Reported measurements

| compound | saturation magnetostriction [10⁻⁶], measured |
|---|---|
| Fe2O3 (hematite, in the basal plane, 298 K) | 8 |
| Tb (along a, 4.2 K) | 5460 |
| CoFe2O4 (ceramic, non-oriented, slip cast, after magnetic-field annealing) | -240 |
| Fe83Ga17 (value is (3/2) lambda100, not lambda100, along [100], 298 K) | 311 |